## Ge (at 206.6 nm)
Measured results
extinction coefficient: 2.6

## Cu (at 480 nm, 298 K)
Measured results
extinction coefficient: 2.5

## Pt (at 20000 nm)
Measured results
extinction coefficient: 67

## Pt (film, at 1500 nm, indicative, varies with preparation)
Measured results
extinction coefficient: 7

## Mo (at 1060 nm, 298 K)
Measured results
extinction coefficient: 3.5

## Cr (film, at 550 nm)
Measured results
extinction coefficient: 3

## Al (at 387.4 nm)
Measured results
extinction coefficient: 4.7

## Na (at 10150 nm, bulk, measured behind NaCl)
Measured results
extinction coefficient: 44

## ZnS (film, over 510-550 nm, early film (1952), loss depends on deposition)
Measured results
extinction coefficient: 0.011

## Ag (film, at 600 nm, evaporated)
Measured results
extinction coefficient: 3.8

## Fe3O4 (at 577.5 nm)
Measured results
extinction coefficient: 0.68

## Au (at 532 nm)
Measured results
extinction coefficient: 2.4

## C (P63/mmc, at 191 nm, graphite, in the basal plane)
Measured results
extinction coefficient: 0.92

## Cu (at 1550 nm, 298 K)
Measured results
extinction coefficient: 11

## Mn (at 578 nm, in vacuum)
Measured results
extinction coefficient: 3

## Cu (film, at 700 nm, evaporated copper)
Measured results
extinction coefficient: 4